Laboratory data

Experiments find that BaTi0.96Zr0.04O3 (for Ti-O) has a bond length of 2 Å.
Experiment gives BaH2 (orthorhombic, for Ba-H) a bond length of 2.7 Å.
Experiment gives Na3ScSi2O7 (Pnma, mean to terminal oxygens, for Si-O) a bond length of 1.6 Å.
Experiments find that KPtCl3(NH3)(H2O) (Cmc21, Cl(3) site, for Pt-Cl) has a bond length of 2.3 Å.
Experiment gives KCr(SO4)2(H2O)12 (alum, water H2O(1), first H, for O-H) a bond length of 1 Å.
Experiment gives MoCl3 (Mo-Mo pair in edge-sharing octahedra, for Mo-Mo) a bond length of 2.8 Å.
Experiment gives Co2SiO4 (Pnma, α (olivine), average silicon-oxygen distance, for Si-O) a bond length of 1.6 Å.
Experiments find that La0.65Sr0.35MnO3 (rhombohedral perovskite, shortest distance from mixed La/Sr site to O, for La-O) has a bond length of 2.5 Å.
Experiment gives Hg (solid, shorter of two sets, 6 neighbours, for Hg-Hg) a bond length of 3 Å.
Experiments find that Cs3H(SeO4)2 (mean, O coordinated by three metal atoms, not H-bonded, for Se-O) has a bond length of 1.6 Å.
Experiments find that Na2SiO3 (mean, non-bridging O (bonded to metal), for Si-O) has a bond length of 1.6 Å.
Experiment gives Zr(OH)2SO4 (for Zr-O) a bond length of 2.2 Å.
Experiments find that TlBr (Pm-3m, CsCl type, for Tl-Br) has a bond length of 3.4 Å.
Experiments find that CsBi4Te6 (average Bi-Te distance, for Bi-Te) has a bond length of 3.2 Å.
Experiment gives Co3O4 (Fd-3m, spinel, tetrahedral Co2+ site, for Co-O) a bond length of 1.9 Å.
Experiment gives Eu3(SiO4)O (I-4c2, shortest Eu(2)-O(2) distance, for Eu-O) a bond length of 2.5 Å.
Experiments find that Fe2O3 (R-3c, α, hematite, corundum type, shorter of two Fe-O distances, for Fe-O) has a bond length of 1.9 Å.
Experiment gives Cu(SeO2OH)2 (P21/c, shortest Se-O, to O(2), for Se-O) a bond length of 1.7 Å.
Experiments find that Cu3AsS4 (luzonite, some Sb on As site, for Cu-S) has a bond length of 2.3 Å.
Experiments find that BaFe12O19 (M-type hexaferrite, Fe 12k site to O5, for Fe-O) has a bond length of 1.9 Å.
Experiments find that (NH4)2Cd(SO4)2(H2O)6 (Cd to water oxygen, two shorter bonds of octahedron, for Cd-O) has a bond length of 2.2 Å.
Experiments find that CuAgS (stromeyerite, linear Ag site, shortest, for Ag-S) has a bond length of 2.4 Å.
Experiment gives CuUO4 (shortest bond, in uranyl group, for U-O) a bond length of 1.9 Å.
Experiments find that MgGa2O4 (for Mg-O) has a bond length of 1.9 Å.
Experiment gives CsCaF3 (perovskite, for Ca-F) a bond length of 2.3 Å.
Experiment gives IrSb2 (P21/c, arsenopyrite type, shorter, bonding metal-metal distance, for Ir-Ir, 298 K) a bond length of 3.1 Å.
Experiments find that OsSb2 (loellingite, four of the six metal-anion bonds, for Os-Sb, 298 K) has a bond length of 2.6 Å.
Experiments find that Na2S (for Na-S) has a bond length of 2.8 Å.
Experiments find that P (orthorhombic, for P-P, 298 K) has a bond length of 2.2 Å.
Experiments find that (NH4)2Ce(NO3)6 (N-O(1'), metal-coordinated oxygen of one nitrate, for N-O) has a bond length of 1.3 Å.
Experiments find that S8(AsF6)2 (average over distorted AsF6 ions, for As-F) has a bond length of 1.7 Å.
Experiments find that V2O3 (R-3c, corundum type, for V-O) has a bond length of 2 Å.